Values from experiment

Task: give the experimental result for Fe3Zn10 (Im-3m, D8_1).
Answer: unit cell a = 9.018 Å

Task: give the experimental result for CdAl2S4 (Fd-3m, spinel, high-pressure phase made at 4.5 GPa and 400 C).
Answer: unit cell a = 10.24 Å